Li2ZnSiS4 has a 3.9 eV gap. Iron germanium sulfide is a semiconductor with a gap of approximately 1.36 eV.